Measured properties

formula	bond length (experimental) [Å]
BN (hexagonal, graphite-like, for B-N)	1.45
Mn3Zn0.41Ag0.41N (for Mn-N, 295 K)	1.9769
AlF3(H2O)3 (P4/n, β (rosenbergite), bridging corner F, for Al-F)	1.824
Na2S (Fm-3m, fluorite, for Na-S)	2.84
Na2CO3 (α, for Na-O)	2.441
SiO2 (quartz, for Si-O)	1.62
NiCl2(H2O)4 (tetragonal, Ni to water molecule centre, for Ni-O)	2.13
ZnF2 (rutile type, the other two bonds of the octahedron, for Zn-F)	2.019